Experiment gives Mo80P10B10 (amorphous, melt-quenched metallic glass) a superconducting temperature of 9 K.
Experiment gives (V0.934Ta0.066)3Ga (Pm-3n, Cr3Si type) a superconducting temperature of 12.3 K.
Experiment gives RhBi4 (later samples variable, some not superconducting) a superconducting temperature of 2.75 K.
Experiment gives Pd (film, He-ion irradiated at 4 K, maximum Tc; unirradiated Pd not superconducting) a superconducting temperature of 3.2 K.
Experiment gives ErMo6S8 (Chevrel phase) a superconducting temperature of 1.9 K.
Experiments find that SrPt2Bi2 (CaBe2Ge2 type) has a superconducting temperature of 2.6 K.
Experiments find that Bi2Sr2CaCu2O8 (Bi2212, overdoped) has a superconducting temperature of 83 K.
Experiment gives Ti0.1625Zr0.1625Nb0.1625Ta0.1625W0.35 (Im-3m, film, bcc) a superconducting temperature of 2 K.
Experiment gives La0.8Sm0.2Co2B2 a superconducting temperature of 3.6 K.
Experiment gives Y2O2Bi (polycrystal, slight excess O incorporated, partial-volume superconductivity, inter-net distance 6.63 A) a superconducting temperature of 2.02 K.
Experiments find that SrNi2Ge2 (I4/mmm, polycrystal, ThCr2Si2 type, resistive transition midpoint) has a superconducting temperature of 0.87 K.
Experiments find that GdBa2Cu3O7 (powder, orthorhombic) has a superconducting temperature of 92 K.
Experiment gives Bi2.2Sr2Ca0.8Cu2O8 (oxygen content 8+delta) a superconducting temperature of 84 K.
Experiment gives MgB2 (pure, undoped) a superconducting temperature of 39 K.
Experiment gives YBa2Cu3O7 (polycrystal, approximate, midpoint) a superconducting temperature of 91 K.
Experiments find that LuBa2Cu3O7 (nominal O7) has a superconducting temperature of 85 K.
Experiment gives Nb3Te4 (Nb3Te4 type) a superconducting temperature of 1.8 K.
Experiment gives Tl (hexagonal) a superconducting temperature of 2.38 K.
Experiment gives La1.7Ca0.3CuO4 (polycrystal, diamagnetic onset) a superconducting temperature of 20 K.
Experiments find that TlBa2Ca2Cu3O9 has a superconducting temperature of 110 K.
Experiment gives TmBa2Cu3O7 (average of several reports) a superconducting temperature of 90.5 K.
Experiments find that Hg (solid, approximate value) has a superconducting temperature of 4 K.
Experiment gives Bi2Sr2CuO6 (Bi-2201) a superconducting temperature of 10 K.
Experiment gives Hg4K a superconducting temperature of 3.27 K.
Experiments find that Mo48Ru32P20 (amorphous) has a superconducting temperature of 6.18 K.
Experiments find that LaMo6S8 (hR15 (Mo6PbS8)) has a superconducting temperature of 7.1 K.
Experiment gives Co0.5Mn0.5U6 a superconducting temperature of 2.55 K.
Experiment gives (MoReRu)0.222(PdPt)0.167 (P63/mmc, hcp) a superconducting temperature of 1.6 K.
Experiments find that Cu1.7Mo6Se8 (low-temperature modification) has a superconducting temperature of 5.7 K.
Experiment gives B2RuY a superconducting temperature of 7.8 K.
Experiments find that YBa2Cu3O6.67 (underdoped, p = 0.12) has a superconducting temperature of 65 K.
Experiment gives UCoGe (Pnma, TiNiSi type, annealed, RRR 30) a superconducting temperature of 0.65 K.